Experimental results

Experiment gives Fe (Im-3m, (110) face, bcc, along [1-11]) a Knoop hardness of 196 kgf/mm². Experiments find that HfC (ceramic) has a Knoop hardness of 2700 kgf/mm². Experiments find that TiC (approximate value) has a Knoop hardness of 2800 kgf/mm². Experiment gives Mo2C ((0001) face, 100 g load, long diagonal perpendicular to a1, as-grown, 298 K) a Knoop hardness of 1560 kgf/mm².